Measured properties

[measured] Fe2O3 (R-3c, hematite, canted, weak spontaneous moment): magnetic order = antiferromagnetic
[measured] YCu3Mn4O12: magnetic order = ferrimagnetic
[measured] Nd (double-hexagonal close-packed): magnetic order = antiferromagnetic
[measured] YBa2(Cu0.91Fe0.09)3O6.1 (Cu and Fe in the Cu(2) planes; quenched sample): magnetic order = antiferromagnetic
[measured] Li2Fe(SO4)2 (P21/c, powder, marinite): magnetic order = antiferromagnetic
[measured] MnS (β, zinc blende): magnetic order = antiferromagnetic
[measured] CrSCl0.33Br0.67: magnetic order = antiferromagnetic
[measured] Eu0.99La0.01TiO3 (polycrystal): magnetic order = antiferromagnetic